Experimental results

According to lab measurements, Cr3S4 (Cr3S4 type) has a unit cell of a = 5.97 Å, b = 3.43 Å, c = 11.36 Å.
In the laboratory, Cu2FeGeSe4 (tetragonal) shows a unit cell of a = 5.591 Å.
According to lab measurements, SiO2 (β-tridymite, 428 K) has a unit cell of a = 26.171 Å, b = 4.986 Å, c = 8.196 Å.
According to lab measurements, Zr0.8Sn0.2TiO4 (ceramic, low-temperature alpha-PbO2 type, slowly cooled, with ZnO and NiO sintering aids, 298 K) has a unit cell of a = 4.77 Å.
According to lab measurements, AgPbSb3S6 (andorite VI (senandorite), orthorhombic) has a unit cell of a = 13.02 Å.
According to lab measurements, GeS2 (GeS2(h), monoclinic) has a unit cell of a = 6.69 Å.
In the laboratory, Ti (Im-3m, β, bcc, high-temperature phase) shows a unit cell of a = 3.306 Å.
In the laboratory, SiO2 (tridymite, orthorhombic OC, high-temperature form, exists 180-350 C) shows a unit cell of a = 8.74 Å, b = 5.04 Å, c = 8.24 Å.
According to lab measurements, Cu0.805Zn0.195 (Fm-3m, fcc) has a unit cell of a = 3.661 Å.
In the laboratory, Ti2O3 shows a unit cell of a = 5.172 Å, c = 13.68 Å.
According to lab measurements, K2RbC60 (fcc) has a unit cell of a = 14.243 Å.
In the laboratory, As2O3 (arsenolite, cubic) shows a unit cell of a = 11.074 Å.
According to lab measurements, Sn (α) has a unit cell of a = 6.47 Å.
In the laboratory, YbEr2Se4 (β, Yb3S4 type) shows a unit cell of a = 13.1 Å, b = 13.5 Å, c = 4 Å.
According to lab measurements, Sn (α) has a unit cell of a = 6.49 Å.
According to lab measurements, FeSi2 (β) has a unit cell of b = 7.799 Å.